Values from experiment

formula	Poisson's ratio (experimental)
ZrSiO4 (ceramic, zircon, ceramic body)	0.35
TiB2 (P6/mmm, AlB2 type)	0.11
NaBr (from cubic elastic compliances, -s12/s11, along [100])	0.21
NbC0.97 (polycrystal, hot-pressed, adjusted to zero porosity, 298 K)	0.21
ZrNiSn (polycrystal, half-Heusler, hot-pressed)	0.249
Al2O3 (ceramic, near-full-density sintered or hot-pressed)	0.23
Cu6Sn5 (NiAs type)	0.32
TiZrHfBeCu (amorphous)	0.348